Laboratory data

composition	density (experimental) [g/cm³]
Ni (99.8% pure, 300 K)	8.9
BaSO4 (barite, listed as specific gravity)	4.499